| compound | Vickers hardness [kgf/mm²], experimental |
|---|---|
| V (polycrystal, iodide-reduced, recrystallised, 99.95% pure) | 55 |
| Zr (polycrystal, electron-beam melted, 690 ppm O, 22 ppm N) | 140 |
| NaClO3 | 107 |
| AgSbS2 (miargyrite, natural mineral, mean) | 110 |
| Ta (annealed, gas-free, from smoothed data) | 50 |
| CrSi | 1000 |
| Ti (polycrystal, commercial purity, 950 ppm O, 500 g load) | 147.8 |
| Pb (powder, microhardness of powder particles, 10 um indent diagonal, load-dependent) | 11 |
| Fe80B20 (amorphous, metallic glass) | 1100 |
| TaC (50 kgf load) | 1800 |
| NbTaWMo (bcc) | 504.5 |
| KBr | 13 |
| DyB66 (polycrystal, 200 g load) | 3840 |
| Gd (load-independent (flat part of load-hardness curve)) | 69 |
| Pu2Co (Fe2P type) | 245 |
| NiTeSe (kitkaite, natural mineral, subscript 2 load) | 110 |